Researchers measured Ni3Fe (298 K) and found that its elastic constant C11 is 246 GPa.
Researchers measured NaCl (295 K) and found that its elastic constant C11 is 49.4 GPa.
When MgO (periclase, 298 K) is measured, the elastic constant C11 is 297.8 GPa.
Researchers measured Al2O3 and found that its elastic constant C11 is 492 GPa.
When AlN is measured, the elastic constant C11 is 410.5 GPa.
When BaO (cubic, 298 K) is measured, the elastic constant C11 is 122 GPa.
When Cu (298 K) is measured, the elastic constant C11 is 168.3 GPa.
When Fe (Im-3m, bcc, 873 K) is measured, the elastic constant C11 is 186.7 GPa.
Researchers measured Pb and found that its elastic constant C11 is 55.5 GPa.
Researchers measured CsBr (4.2 K) and found that its elastic constant C11 is 33.5 GPa.
Researchers measured Cu (300 K) and found that its elastic constant C11 is 168.8 GPa.
Researchers measured HgS (β, 300 K) and found that its elastic constant C11 is 81.3 GPa.
When TiB2 (hexagonal, 298 K) is measured, the elastic constant C11 is 690 GPa.
Researchers measured Pb0.71Sn0.29Te (Fm-3m, NaCl structure, 298 K) and found that its elastic constant C11 is 106 GPa.
When Au is measured, the elastic constant C11 is 196 GPa.
When Na (Im-3m, bcc, 298 K) is measured, the elastic constant C11 is 7 GPa.
When AgCl (298 K) is measured, the elastic constant C11 is 60 GPa.
When KAl(SeO4)2(H2O)12 (alum) is measured, the elastic constant C11 is 23.3 GPa.
Researchers measured Al2SiO5 (sillimanite, 298 K) and found that its elastic constant C11 is 287 GPa.
When Ge is measured, the elastic constant C11 is 131.12 GPa.
Researchers measured KNbO3 (Pm-3m, cubic perovskite) and found that its elastic constant C11 is 255 GPa.
When Nb0.755Sn0.245 (300 K) is measured, the elastic constant C11 is 253.8 GPa.
Researchers measured Cr (Im-3m, bcc, 298 K) and found that its elastic constant C11 is 339.8 GPa.
When SrSO4 (celestine, 293 K) is measured, the elastic constant C11 is 104.4 GPa.